## Al (Fm-3m, fcc, 293 K)
Experimental results
unit cell: a = 4.041 Å